Values from experiment

## Cu2SnS3 (cubic)
Experimental results
density: 4.7 g/cm³